When RbAg4I5 (adiabatic, 298 K) is measured, the elastic constant C11 is 16.48 GPa.
Researchers measured LiIn (293 K) and found that its elastic constant C11 is 55.89 GPa.
When MgO (cubic, 298 K) is measured, the elastic constant C11 is 296 GPa.
When LiF (adiabatic, 300 K) is measured, the elastic constant C11 is 111.2 GPa.
Researchers measured CdS (hexagonal, constant electric field) and found that its elastic constant C11 is 90.7 GPa.
When FeGe2 (tetragonal, 293 K) is measured, the elastic constant C11 is 244.4 GPa.
When GaP is measured, the elastic constant C11 is 140 GPa.
Researchers measured LiCl (300 K) and found that its elastic constant C11 is 49.4 GPa.